Measured properties

[lab-measured] BN (ceramic, hot-pressed, parallel to pressing direction, 573 K): thermal conductivity = 15 W/(m K)
[lab-measured] (Hf0.284Zr0.284Ce0.284Y0.074Gd0.074)O2: thermal conductivity = 1.7 W/(m K)
[lab-measured] S (α-S, at STP): thermal conductivity = 0.27 W/(m K)
[lab-measured] B4C (ceramic, rhombohedral, indicative value, 1273 K): thermal conductivity = 20 W/(m K)